Measured properties

H2MnAl(PO4)2(OH)(H2O)6 (sinkankasite) by measurement -> unit cell a = 9.58 Å, b = 9.79 Å, c = 6.88 Å
Li (bcc, 298 K) by measurement -> unit cell a = 3.51 Å
YSF (P4/nmm, powder, α (PbFCl type)) by measurement -> unit cell a = 3.77 Å, c = 6.8 Å
LaFeO3 (powder, orthorhombic perovskite) by measurement -> unit cell a = 5.563 Å, b = 7.858 Å, c = 5.562 Å
YBaLaCu2NiO7.5 (powder, tetragonal, small amount of second phase present) by measurement -> unit cell a = 3.858 Å, c = 11.574 Å
PuGe2 (I41/amd, ThSi2 type) by measurement -> unit cell a = 4.102 Å, c = 13.81 Å
AgAlS2 (I-42d, chalcopyrite, 298 K) by measurement -> unit cell a = 5.7 Å, c = 10.26 Å
(NH4)4P4O12(Te(OH)6)2(H2O)2 by measurement -> unit cell a = 11.845 Å, b = 8.554 Å, c = 7.433 Å
CaAl2Si7O18(H2O)6 (heulandite) by measurement -> unit cell a = 17.73 Å, b = 17.82 Å, c = 7.43 Å
Ni3B (orthorhombic) by measurement -> unit cell a = 5.211 Å, b = 6.619 Å, c = 4.389 Å
EuBa2Cu3O7.01 (orthorhombic 1-2-3) by measurement -> unit cell a = 3.844 Å, b = 3.904 Å, c = 11.709 Å
NH4VO3 by measurement -> unit cell a = 5.827 Å, b = 11.782 Å, c = 4.905 Å